For SbSI, the gap is 1.84 eV. The conduction band of CuTeI lies 1.4 eV above its valence band.